When BaSO4 (at 589 nm, orthorhombic, middle principal value, 298 K) is measured, the refractive index is 1.6.

When TbCl3(H2O)6 (at 589.3 nm, monoclinic, greatest principal value) is measured, the refractive index is 1.6.

When CdS (at 671 nm, greenockite) is measured, the refractive index is 2.4.

When CaF2 (ceramic, sintered infrared optical material) is measured, the refractive index is 1.4.

When MgF2 (at 4000 nm) is measured, the refractive index is 1.4.

When Y3Al5O12 (at 694 nm, garnet) is measured, the refractive index is 1.8.

Researchers measured FeO(OH) (at 589 nm, lepidocrocite, greatest principal value) and found that its refractive index is 2.5.

When Fe4As2O11 (at 589 nm, angelellite, greatest principal value) is measured, the refractive index is 2.4.

Researchers measured (NH4)2Mn(SO4)2(H2O)6 (at 670.8 nm, least principal value, 298 K) and found that its refractive index is 1.5.

Researchers measured CuCl2(H2O)2 (at 589 nm, antofagastite, single listed index) and found that its refractive index is 1.7.

When K2Fe(SO4)2(H2O)6 (at 656 nm, greatest principal value) is measured, the refractive index is 1.5.

When K5P3O10 (at 589 nm, along c) is measured, the refractive index is 1.5.

When TiO2 (P42/mnm, at 656.3 nm, rutile, along c) is measured, the refractive index is 2.9.

Researchers measured CuSO4K2SO4(H2O)6 (at 589 nm, middle principal value, 298 K) and found that its refractive index is 1.5.

When Gd3Ga5O12 (Ia-3d, at 589 nm, garnet) is measured, the refractive index is 1.9.

When H2O (at 2100 nm, ice) is measured, the refractive index is 1.3.

Researchers measured SiO2 (amorphous, film, at 546.1 nm, thermal oxide grown in dry O2 at 700 C, approximate) and found that its refractive index is 1.5.

When Pb2SO4(OH)2 (at 589 nm, only one index listed) is measured, the refractive index is 1.9.

When RbH2PO4 (at 589 nm, along c) is measured, the refractive index is 1.5.

Researchers measured CuFe4(SO4)6(OH)2(H2O)20 (at 589 nm, cuprocopiapite, greatest principal value) and found that its refractive index is 1.6.

When Al2O3 (at 694.3 nm, ruby, doped with 0.05 wt% Cr3+, along c) is measured, the refractive index is 1.8.

When MnSiO3 (at 589 nm, rhodonite, natural mineral, may contain Ca, least principal value) is measured, the refractive index is 1.7.

When Na2Mg(CO3)2 (at 589 nm, eitelite, along c) is measured, the refractive index is 1.4.

When KCl (at 400 nm) is measured, the refractive index is 1.5.